Ga2.5As1.5Se1.5 is characterized by a band gap of 1.6 eV. AgAsSe2 has a band gap of 0.9 eV.